In the laboratory, Ca20Al26Mg3Si3O68 (Pmmn, Phase Q) shows a density of 2980 kg/m³.
According to lab measurements, BeO (hexagonal, 298 K) has a density of 3010 kg/m³.
In the laboratory, Th (100 K) shows a density of 11700 kg/m³.
According to lab measurements, YVO4 (Nd-doped) has a density of 4220 kg/m³.
In the laboratory, Sn (white, β, 293 K) shows a density of 7280 kg/m³.
According to lab measurements, Kr (solid, solid at low temperature) has a density of 3000 kg/m³.
In the laboratory, Co0.5049Al0.4930 (Pm-3m, polycrystal, B2) shows a density of 6040 kg/m³.
According to lab measurements, Sb (298 K) has a density of 6690 kg/m³.
According to lab measurements, Ca (100 K) has a density of 1570 kg/m³.
According to lab measurements, HgCl2 has a density of 5600 kg/m³.
In the laboratory, AlN (P63mc, wurtzite, 300 K) shows a density of 3230 kg/m³.
In the laboratory, SiC (trigonal, 293 K) shows a density of 3220 kg/m³.